Values from experiment

According to lab measurements, Fe (673 K) has a thermal conductivity of 48.85 W/(m K).